{"formula": "Al2Si2O5(OH)4 (kaolinite, orientation-averaged, visible, relative to air)", "source": "experimental", "refractive index": 1.6}
{"formula": "ZnO (at 589 nm, in the basal plane)", "source": "experimental", "refractive index": 2}
{"formula": "Se (at 10600 nm, along c, 293 K)", "source": "experimental", "refractive index": 3.5}
{"formula": "MnSO4(H2O)4 (at 589 nm)", "source": "experimental", "refractive index": 1.5}